When Ba2NaNb5O15 is measured, the elastic constant C55 is 66 GPa.
When BaSO4 (barytes) is measured, the elastic constant C55 is 28.7 GPa.
When Gd2(MoO4)3 (orthorhombic, point group mm2) is measured, the elastic constant C55 is 25.8 GPa.
Researchers measured Co2SiO4 (300 K) and found that its elastic constant C55 is 63.9 GPa.
When Mg0.8Fe0.2SiO3 (orthorhombic pyroxene, 298 K) is measured, the elastic constant C55 is 76.5 GPa.
Researchers measured Bi2Sr2CaCu2O8 (error above 10%, 298 K) and found that its elastic constant C55 is 15.8 GPa.
When Re (hexagonal, 298 K) is measured, the elastic constant C55 is 160.6 GPa.
Researchers measured FeSiO3 (ferrosilite (orthorhombic pyroxene), 298 K) and found that its elastic constant C55 is 58 GPa.
When Fe2SiO4 (fayalite (olivine), adiabatic, recommended values, 298 K) is measured, the elastic constant C55 is 46.5 GPa.
When Co (hexagonal, 298 K) is measured, the elastic constant C55 is 75.5 GPa.
When Mg2SiO4 (forsterite, 298 K) is measured, the elastic constant C55 is 81.2 GPa.
When ZnO (bulk) is measured, the elastic constant C55 is 42.3 GPa.
When Na0.76Ca0.24Al1.24Si2.76O8 (plagioclase, twinned natural crystal, treated as monoclinic) is measured, the elastic constant C55 is 31.2 GPa.
Researchers measured U (α-U) and found that its elastic constant C55 is 73.4 GPa.
When Mg1.82Fe0.18SiO4 (olivine, 298 K) is measured, the elastic constant C55 is 76.9 GPa.
When CaMgSi2O6 (diopside) is measured, the elastic constant C55 is 67 GPa.